Reported measurements

compound, source, magnetic anisotropy constant [MJ/m³]
Fe (77 K), measured, 0.052
"SmCo4B (K1, 298 K)", measured, 20.6
Fe2.44Ti0.56O4 (290 K), measured, -0.007
"Co0.8Fe2.2O4 (Fd-3m, spinel, annealed at 150 C for three days, 293 K)", measured, 0.29
"Fe0.926Si0.074 (K1, 3.85% Si taken as weight percent, fitted to torque curve at 5800 Oe)", measured, 0.0287
Co0.8Fe2.2O4 (77 K), measured, 0.44
Fe2.9Ti0.10O4 (80 K), measured, 0.0023
"MgFe2O4 (Fd-3m, spinel, 293 K)", measured, -0.0025
"Tb3Fe5O12 (Ia-3d, garnet, K1, 300 K)", measured, -0.00082
"Y2.9La0.1Fe3.8Ga1.2O12 (film, uniaxial anisotropy of epitaxial film, nominal composition)", measured, 0.00055
Ni49.2Mn29.6Ga21.9 (NM martensite), measured, -0.217
Fe0.3Co0.7 (293 K), measured, -0.0433
"BaFe12O19 (P63/mmc, magnetoplumbite, 293 K)", measured, 0.31
"Gd0.23Fe0.77 (amorphous, film, uniaxial Ku, in-plane anisotropy)", measured, -0.02
Mn0.45Zn0.55Fe2O4, measured, -0.00038
Ni80Fe20 (K1), measured, 0.00015
GdCo5 (K1), measured, 4.7
"MgFe2O4 (Fd-3m, inverse spinel, 298 K)", measured, -0.003
Mn1.6Fe1.4O4 (195 K), measured, -0.0052
"CoFe2O4 (spinel, K1, 363 K)", measured, 0.09
MnFe2O4 (90 K), measured, -0.02
"Ni (cubic, 298 K)", measured, -0.00548
"Sm3Fe5O12 (Ia-3d, garnet, 80 K)", measured, -0.12
"Co0.08Ni0.72Fe2.2O4 (K1, 293 K)", measured, -0.0043
Mn0.99Co0.009Fe1.98O4 (82 K), measured, 0.0198
Mn0.8Fe2.2O4 (290 K), measured, -0.0005
"BaFe12O19 (magnetoplumbite, uniaxial constant K1' of hexagonal crystal, 298 K)", measured, 0.33
"Fe3P (tetragonal, 293 K)", measured, -0.55
"Tb3Fe5O12 (Ia-3d, garnet, 300 K)", measured, -0.0007
"Co (hcp, K1, uniaxial, 293 K)", measured, 0.43
"Dy (uniaxial, 4.2 K)", measured, -55
"Ni (K1, cubic, 298 K)", measured, -0.0045